Experimental results

Cs (low-temperature value) | measured | Debye temperature 40 K
Pt (high-temperature value from specific heat, calorimetric) | measured | Debye temperature 225 K
Ca (from specific heat between 1/3 and 2/3 of theta, calorimetric) | measured | Debye temperature 220 K
Cd (Debye fit to specific heat over the temperature range, calorimetric, 50 to 380 K) | measured | Debye temperature 168 K
Ni (Debye fit near T/theta = 0.3, calorimetric) | measured | Debye temperature 440 K
NbC0.91 (calorimetric) | measured | Debye temperature 555 K
Gd (hexagonal, low-temperature value) | measured | Debye temperature 176 K
Al (Debye fit where heat capacity is half the Dulong-Petit value, calorimetric) | measured | Debye temperature 394 K